Values from experiment

- LaB6 (294 K): unit cell (experimental) a = 4.155 Å
- Sr2MnGe2OS6 (tetragonal): unit cell (experimental) c = 6.207 Å
- Cu2S (Fm-3m, cubic): unit cell (experimental) a = 5.629 Å
- Sn (β, white, tetragonal, 293 K): unit cell (experimental) a = 5.831 Å, c = 3.182 Å
- NiMgBi (F-43m, C1_b (half-Heusler)): unit cell (experimental) a = 6.166 Å
- SiO2 (beta cristobalite): unit cell (experimental) a = 7.16 Å
- UCu5 (F-43m, C15b): unit cell (experimental) a = 7.03 Å
- CsI (cP2): unit cell (experimental) a = 4.57 Å
- Nd2(SO4)3(H2O)8 (monoclinic): unit cell (experimental) a = 18.426 Å, b = 6.8 Å, c = 13.656 Å
- Hg2Cl2 (powder, 433 K): unit cell (experimental) a = 4.491 Å, c = 10.908 Å
- CuNd3SnS7 (hexagonal): unit cell (experimental) a = 10.075 Å
- LaMo6S8 (R-3, rhombohedral, hexagonal axes): unit cell (experimental) a = 9.12 Å, c = 11.48 Å